In the laboratory, Na3V2(PO4)2F3 (Amam setting) shows a unit cell of a = 9.029 Å, b = 9.043 Å, c = 10.74 Å.
According to lab measurements, CsZnPdF5 (CsPd2F5 type) has a unit cell of a = 6.576 Å, b = 7.483 Å, c = 10.645 Å.
In the laboratory, Th7S12 (D8k) shows a unit cell of a = 11.04 Å, c = 3.98 Å.
According to lab measurements, Ba (293 K) has a unit cell of a = 5.025 Å.
In the laboratory, Np (powder, α, orthorhombic, Pmcn setting, 298 K) shows a unit cell of c = 6.661 Å.
In the laboratory, Mn7SbAsO12 (manganostibite, Ibmm setting) shows a unit cell of a = 8.727 Å, b = 18.847 Å, c = 6.062 Å.
In the laboratory, Ga (orthorhombic, 297 K) shows a unit cell of a = 4.526 Å, b = 4.519 Å, c = 7.657 Å.
In the laboratory, CuCl2(H2O)2 shows a unit cell of a = 7.38 Å, b = 8.04 Å, c = 3.72 Å.